Measured properties

[measured] As2Se3 (amorphous, 293 K): linear thermal expansion coefficient = 22 10⁻⁶/K
[measured] BeO (ceramic, sintered, specific gravity 2.90, 298 to 773 K): linear thermal expansion coefficient = 7.7 10⁻⁶/K
[measured] Al2O3 (ceramic, hot pressed): linear thermal expansion coefficient = 7.1 10⁻⁶/K
[measured] Cd (polycrystal, directional average of measured single-crystal data, 500 K): linear thermal expansion coefficient = 36 10⁻⁶/K
[measured] Yb (600 K): linear thermal expansion coefficient = 29.1 10⁻⁶/K
[measured] MoBe12 (polycrystal, 300 to 922 K): linear thermal expansion coefficient = 14 10⁻⁶/K
[measured] B (500 K): linear thermal expansion coefficient = 5.4 10⁻⁶/K
[measured] CrB2 (293 to 1373 K): linear thermal expansion coefficient = 11.1 10⁻⁶/K